In the laboratory, Cr (293 to 673 K) shows a linear thermal expansion coefficient of 8.4 10⁻⁶/K.
According to lab measurements, PrSn3 (75 K) has a linear thermal expansion coefficient of 12 10⁻⁶/K.
In the laboratory, TiC (Fm-3m, NaCl structure, 298 K) shows a linear thermal expansion coefficient of 6.17 10⁻⁶/K.
According to lab measurements, BaTiO3 (orthorhombic, 174 to 277 K) has a linear thermal expansion coefficient of 11.4 10⁻⁶/K.
According to lab measurements, Ti2AlN (average over a and c axes) has a linear thermal expansion coefficient of 10.3 10⁻⁶/K.
According to lab measurements, Mo (293 K) has a linear thermal expansion coefficient of 4.79 10⁻⁶/K.
In the laboratory, Ti (polycrystal, commercially pure, ASTM grade 4, 293 to 923 K) shows a linear thermal expansion coefficient of 10.1 10⁻⁶/K.
In the laboratory, LiH (polycrystal, mean, pressed rods, 300 to 533 K) shows a linear thermal expansion coefficient of 41.9 10⁻⁶/K.
In the laboratory, La2NiO4 (oxygen-excess La2NiO4+delta, approximate) shows a linear thermal expansion coefficient of 11.13 10⁻⁶/K.
According to lab measurements, Ti (573 K) has a linear thermal expansion coefficient of 10.4 10⁻⁶/K.
According to lab measurements, Cu3Au (Cu3Au I, ordered, 500 K) has a linear thermal expansion coefficient of 17.6 10⁻⁶/K.
According to lab measurements, ZrC (cubic) has a linear thermal expansion coefficient of 6.3 10⁻⁶/K.
According to lab measurements, GaAs (smoothed curve through literature data, 300 K) has a linear thermal expansion coefficient of 6.05 10⁻⁶/K.
In the laboratory, Si3N4 (along c) shows a linear thermal expansion coefficient of 3.37 10⁻⁶/K.
According to lab measurements, Al2TiO5 (along c, 293 to 1273 K) has a linear thermal expansion coefficient of 21.8 10⁻⁶/K.
According to lab measurements, Sn (along c, 298 K) has a linear thermal expansion coefficient of 32.24 10⁻⁶/K.
According to lab measurements, Cu (film, electrodeposited) has a linear thermal expansion coefficient of 16.9 10⁻⁶/K.
According to lab measurements, Ti3GeC2 (polycrystal, 312 MAX phase) has a linear thermal expansion coefficient of 7.8 10⁻⁶/K.
According to lab measurements, Al2O3 (ceramic, alpha, about 5% porosity, slip-cast and sintered, 298 K) has a linear thermal expansion coefficient of 5.5 10⁻⁶/K.
According to lab measurements, Gd2SiO5 (monoclinic P, along b) has a linear thermal expansion coefficient of 14 10⁻⁶/K.
In the laboratory, ThO2 (mean from room temperature to an upper limit between 1205 and 1580 C) shows a linear thermal expansion coefficient of 9.54 10⁻⁶/K.
According to lab measurements, Pt (83 to 273 K) has a linear thermal expansion coefficient of 7.95 10⁻⁶/K.
In the laboratory, Ti (polycrystal, commercially pure, wrought, 293 to 373 K) shows a linear thermal expansion coefficient of 8.6 10⁻⁶/K.
In the laboratory, V (150 K) shows a linear thermal expansion coefficient of 6.5 10⁻⁶/K.
According to lab measurements, Cd (P63/mmc, hcp, 200 K) has a linear thermal expansion coefficient of 30.2 10⁻⁶/K.
According to lab measurements, KAl11O17 (β-alumina, along a, 298 to 843 K) has a linear thermal expansion coefficient of 7 10⁻⁶/K.
In the laboratory, Mg (in the basal plane, 288 to 308 K) shows a linear thermal expansion coefficient of 24.3 10⁻⁶/K.
According to lab measurements, KGd(WO4)2 (C2/c, along m) has a linear thermal expansion coefficient of 11 10⁻⁶/K.
In the laboratory, Cr (Im-3m, bcc (A2)) shows a linear thermal expansion coefficient of 6.7 10⁻⁶/K.
In the laboratory, SiO2 (amorphous, bulk glass) shows a linear thermal expansion coefficient of 0.55 10⁻⁶/K.
According to lab measurements, LaNb0.8Ta0.2O4 (I41/a, tetragonal scheelite-type, average above the monoclinic-tetragonal transition) has a linear thermal expansion coefficient of 9.1 10⁻⁶/K.
According to lab measurements, Hg (solid) has a linear thermal expansion coefficient of 40 10⁻⁶/K.